Experimental results

Li0.17V6O13 (perpendicular to (010) face, for Li, along b, 393 K) by measurement -> diffusion coefficient 3.5e-08 cm²/s
AgBr (0.6-1 mol% Cd, for Cd, 572 K) by measurement -> diffusion coefficient 1e-07 cm²/s
Fe0.62Mn0.38 (γ, intrinsic diffusion coefficient in alloy, for Fe, 1363 K) by measurement -> diffusion coefficient 5.29e-12 cm²/s
CuI (α, for Cu, 705 K) by measurement -> diffusion coefficient 1.6e-05 cm²/s
Cu2S (interdiffusion, about 5 mol% concentration difference, for Se, 967 K) by measurement -> diffusion coefficient 4.9e-09 cm²/s
Li0.260WO3 (amorphous, film, chemical diffusion, thermally evaporated film, for Li) by measurement -> diffusion coefficient 2.8e-11 cm²/s
BeO (for Be, 2273 K) by measurement -> diffusion coefficient 8e-10 cm²/s
Pu (1.12 at% Mg, for Mg, 748 K) by measurement -> diffusion coefficient 9.3e-11 cm²/s
NiCr2O4 (for Ni, 1273 K) by measurement -> diffusion coefficient 1.4e-13 cm²/s
Fe (Fm-3m, γ, fully dense, for Fe, 1573 K) by measurement -> diffusion coefficient 3.2e-10 cm²/s
Cu0.90Zn0.10 (alpha brass, chemical interdiffusion, for Zn, 1023 K) by measurement -> diffusion coefficient 5.5e-10 cm²/s
Au0.1244Cu0.8756 (polycrystal, for Au, 1133 K) by measurement -> diffusion coefficient 3.08e-10 cm²/s
UO2 (near-stoichiometric, at 0.85 of melting temperature, for U, 2646 K) by measurement -> diffusion coefficient 1e-11 cm²/s
Si (for P, 1273 K) by measurement -> diffusion coefficient 1e-14 cm²/s
Ag0.9738Sn0.0262 (polycrystal, for Ag, 946 K) by measurement -> diffusion coefficient 5.4e-11 cm²/s
Cu2S (interdiffusion, about 5 mol% concentration difference, for Se, 844 K) by measurement -> diffusion coefficient 1.1e-09 cm²/s
Si (for Te, 1429 K) by measurement -> diffusion coefficient 8e-13 cm²/s
Si (for O, 1111 K) by measurement -> diffusion coefficient 4.4e-13 cm²/s
Ag0.85Pd0.15 (partial (intrinsic) coefficient in chemical gradient, for Ag, 898 K) by measurement -> diffusion coefficient 2.63e-12 cm²/s
Fe (Im-3m, α, dilute solid solution, for B, 1073 K) by measurement -> diffusion coefficient 2.3e-07 cm²/s
Na0.9945K0.0055 (polycrystal, for Na, 323 K) by measurement -> diffusion coefficient 2.61e-08 cm²/s
Be (α, Au-implanted, dilute Au, for Au, along c, 938 K) by measurement -> diffusion coefficient 1.5e-12 cm²/s
Ni0.375Fe2.625O4 (spinel, self-diffusion, in air, for Fe, 1593 K) by measurement -> diffusion coefficient 4e-08 cm²/s
Al2O3 (polycrystal, 0.05 cation% Mn, oxygen fugacity about 1e5 Pa, for Al, 1623 K) by measurement -> diffusion coefficient 1.4e-13 cm²/s
Al (chemical diffusion, near 0 at% Zn, for Zn, 603 K) by measurement -> diffusion coefficient 1.84e-11 cm²/s
CdS (interdiffusion, Zn fraction up to 0.02, chalcogen-rich, for Zn, 1173 K) by measurement -> diffusion coefficient 2.4e-11 cm²/s
La0.8Sr0.2CoO3 (tracer, oxygen-deficient (3-delta), pO2 70 kPa, for O, 1173 K) by measurement -> diffusion coefficient 4e-08 cm²/s
SiO2 (amorphous, vitreous silica, for K, 1273 K) by measurement -> diffusion coefficient 1e-08 cm²/s
Sn (I41/amd, β, for Sn, along c, 423 K) by measurement -> diffusion coefficient 4.71e-13 cm²/s
AgBr (average over 0.6-1 mol% Pb2+, for Pb, 623 K) by measurement -> diffusion coefficient 1e-07 cm²/s
Au0.4Ni0.6 (tracer self-diffusion in homogeneous solid solution, read from graph, for Ni, 1173 K) by measurement -> diffusion coefficient 2.45e-10 cm²/s
AgCl (for Ag, 623 K) by measurement -> diffusion coefficient 7.1e-08 cm²/s